Laboratory data

| formula | monoclinic angle β [°], measured |
|---|---|
| Ca3MgSi2O8 (merwinite) | 92 |
| LiTa3O8 (powder, M) | 91 |
| S6N4(FeCl4)2 | 101 |
| K(NpO2)B10O14(OH)4 | 91 |